[experimental] Al2O3 (ceramic, 99.5% Al2O3 ceramic): thermal conductivity = 29 W/(m K)
[experimental] V (80 K): thermal conductivity = 39 W/(m K)
[experimental] Zn (293 K): thermal conductivity = 109 W/(m K)
[experimental] TiO2 (tetragonal, along c, 300 K): thermal conductivity = 10.4 W/(m K)
[experimental] Cu0.706Zn0.294 (composition converted from wt%, 173 K): thermal conductivity = 88.3 W/(m K)
[experimental] KAlSi3O8 (orthoclase, average of literature measurements, mostly 20-35 C, 298 K): thermal conductivity = 2.4 W/(m K)
[experimental] MgO (ceramic, sintered, 3-7% porosity, 373 K): thermal conductivity = 34.3 W/(m K)
[experimental] MgO (cubic, 978 K): thermal conductivity = 8.37 W/(m K)